Values from experiment

Task: give the experimental result for AmO2 (Fm-3m, fluorite type).
Answer: unit cell a = 5.376 Å

Q: What unit cell has been measured for Ba3MgTa2O9 (ceramic, hexagonal perovskite, 298 K)?
A: a = 5.774 Å, c = 7.095 Å.

Task: give the experimental result for NaCa4Al9Si27O72(H2O)30 (stilbite, natural, pseudo-orthorhombic monoclinic cell, Na0.93Ca4.04Al8.77Si27.14).
Answer: unit cell a = 13.601 Å, b = 18.237 Å, c = 17.799 Å

Task: give the experimental result for Pr(Ti0.5Mo0.5)O4 (I41/a, scheelite).
Answer: unit cell a = 5.22 Å, c = 11.513 Å

Task: give the experimental result for Pd5Bi3 (P63/mmc, B8).
Answer: unit cell a = 4.5 Å, c = 5.8 Å

Task: give the experimental result for BaBi3Ti2NbO12 (Bi4Ti3O12-related layered perovskite, pseudo-tetragonal subcell).
Answer: unit cell a = 3.87 Å, c = 33.7 Å

Task: give the experimental result for Ca10(PO4)6CO3(H2O) (carbonate-apatite).
Answer: unit cell a = 9.436 Å, c = 6.883 Å

Q: What unit cell has been measured for BiSe (298 K)?
A: a = 5.99 Å.

Task: give the experimental result for CeVO4 (I41/amd, zircon).
Answer: unit cell a = 7.399 Å, c = 6.496 Å

Task: give the experimental result for BaCO3 (powder, witherite, 299 K).
Answer: unit cell a = 5.314 Å, b = 8.904 Å, c = 6.43 Å

Q: What unit cell has been measured for RbNiCl3 (P63/mmc, 298 K)?
A: a = 6.95 Å, c = 5.9 Å.

Task: give the experimental result for Ti (Im-3m, bcc, 1173 K).
Answer: unit cell a = 3.33 Å